Laboratory data

FeCl2 (calorimetric) was studied experimentally, and its Debye temperature equals 290 K.
Al2O3 (298 K) was studied experimentally, and its Debye temperature equals 1030 K.